Laboratory data

composition	electron mean free path (lab-measured) [nm]
CoSi2 (film, hot electrons about 0.7 eV above Fermi level, ballistic transport through Si/CoSi2/Si transistor base, 300 K)	8
CoSi2 (film, from conductivity; ballistic electrons agree within 10%, 77 K)	35
Ni81Fe19 (majority-spin (spin-up) electrons, permalloy)	4.6